Reported measurements

When Na2B4O7(H2O)10 (at 589 nm, least principal value, 298 K) is measured, the refractive index is 1.447.
Researchers measured Ca7.8Na2.9K0.2Mg0.1Si77.6Al18.3Fe0.1O192(H2O)70 (Imma, at 589 nm, boggsite, least principal value) and found that its refractive index is 1.48.
Researchers measured Ge (film, in the infrared, slightly above bulk value) and found that its refractive index is 4.25.
When CaF2 (Fm-3m, Nd-doped laser host) is measured, the refractive index is 1.43.
When Li (at 488 nm) is measured, the refractive index is 0.217.
Researchers measured MgCrO4(H2O)7 (at 656.3 nm, orthorhombic, middle principal value) and found that its refractive index is 1.5415.
When Ca2V6O17(H2O)11 (at 589 nm, pascoite, middle principal value) is measured, the refractive index is 1.815.
Researchers measured MgTiO3 (at 589 nm, geikielite, along c) and found that its refractive index is 1.95.
Researchers measured GaP (at 620 nm) and found that its refractive index is 3.3254.
When C (at 546 nm, diamond) is measured, the refractive index is 2.43.
When Ba0.7Sr0.3TiO3 (film, at 600 nm, sputtered on Al2O3 substrate) is measured, the refractive index is 2.28.
Researchers measured ZnS (F-43m, at 578 nm, sphalerite) and found that its refractive index is 2.375.
Researchers measured NiSeO4(H2O)6 (at 589 nm, along c, 298 K) and found that its refractive index is 1.5125.
Researchers measured GaAs (at 3000 nm, 293 K) and found that its refractive index is 3.32.
When Y2O3 (film, nominal value for optical coatings) is measured, the refractive index is 1.87.
Researchers measured SrCl2(H2O)6 (P-3, along c) and found that its refractive index is 1.487.
When Mg3Al2(SiO4)3 (Ia-3d, at 589 nm, garnet, pure synthetic end member) is measured, the refractive index is 1.714.
When Na2K5Cl7 (at 589 nm, NaCl-KCl solid solution) is measured, the refractive index is 1.503.
When AlAs is measured, the refractive index is 3.178.
When CuCl (at 10000 nm, cubic, 298 K) is measured, the refractive index is 1.9245.
Researchers measured Y2SiO5 (at 589 nm, monoclinic, Nd-doped gem, greatest principal value) and found that its refractive index is 1.81.
When CaV6O16(H2O)9 (at 589 nm, hewettite, greatest principal value) is measured, the refractive index is 2.35.
When CsF (at 589.3 nm) is measured, the refractive index is 1.48.
Researchers measured Ca(IO3)2(H2O)6 (at 532 nm, greatest principal value) and found that its refractive index is 1.688.
Researchers measured Eu2O3 (film, at 700 nm) and found that its refractive index is 1.88.
When MgF2 (n_infinity, electronic long-wavelength limit, along c) is measured, the refractive index is 1.3851.
Researchers measured AgI (extrapolated to infinite wavelength) and found that its refractive index is 2.13.
Researchers measured PbWO4 (at 480 nm) and found that its refractive index is 2.2.
When Al2O3 (R-3c, at 141643 nm, sapphire, in the basal plane) is measured, the refractive index is 3.087.
When K2Ce(NO3)5(H2O)2 (at 647.6 nm, least principal value) is measured, the refractive index is 1.4983.
Researchers measured Ca2B14O20(OH)6(H2O)5 (P21/c, at 589 nm, ginorite, greatest principal value) and found that its refractive index is 1.579.
Researchers measured CaF2 (polycrystal, at 1000 nm) and found that its refractive index is 1.4289.